{"formula": "GaAs (bulk, approximate value, 300 K)", "source": "experimental", "hole mobility [cm²/(V s)]": 400}
{"formula": "SrCu2O2 (film, 6.1e+17 carriers per cm³, K-doped, 298 K)", "source": "experimental", "hole mobility [cm²/(V s)]": 0.46}
{"formula": "GaAs (F-43m, zincblende, undoped, 300 K)", "source": "experimental", "hole mobility [cm²/(V s)]": 450}
{"formula": "C (Fd-3m, diamond, very pure, lightly doped, 298 K)", "source": "experimental", "hole mobility [cm²/(V s)]": 1400}
{"formula": "Si (diamond, Hall, 300 K)", "source": "experimental", "hole mobility [cm²/(V s)]": 370}
{"formula": "Si (at doping of 1e16 cm-3, 298 K)", "source": "experimental", "hole mobility [cm²/(V s)]": 420}
{"formula": "GaP (p-type layer, Zn-implanted 2e16 cm-2 at 150 keV, annealed 1000 C, Hall, 298 K)", "source": "experimental", "hole mobility [cm²/(V s)]": 38}
{"formula": "Tl2GeTe5 (P4/mbm, 2e+19 carriers per cm³, tetragonal, p-type, undoped, Hall, 300 K)", "source": "experimental", "hole mobility [cm²/(V s)]": 26}
{"formula": "SnS (film, 3.7e+13 carriers per cm³, orthorhombic, p-type, polycrystalline, annealed at 573 K, Hall, 298 K)", "source": "experimental", "hole mobility [cm²/(V s)]": 24.25}
{"formula": "BP (F-43m, zincblende, 300 K)", "source": "experimental", "hole mobility [cm²/(V s)]": 500}
{"formula": "GaN (film, p-type, Mg-doped, MOCVD, electron-beam irradiated, 298 K)", "source": "experimental", "hole mobility [cm²/(V s)]": 8}
{"formula": "GaS (P63/mmc, hexagonal)", "source": "experimental", "hole mobility [cm²/(V s)]": 80}
{"formula": "InSb (approximate value)", "source": "experimental", "hole mobility [cm²/(V s)]": 700}
{"formula": "As2Se3 (300 K)", "source": "experimental", "hole mobility [cm²/(V s)]": 45}
{"formula": "GaAs (F-43m, 77 K)", "source": "experimental", "hole mobility [cm²/(V s)]": 9000}
{"formula": "CuScO2 (4.5e+19 carriers per cm³, delafossite, small-polaron hopping, carrier density from thermopower model, log pO2 about -3.9, 1013 K)", "source": "experimental", "hole mobility [cm²/(V s)]": 0.05}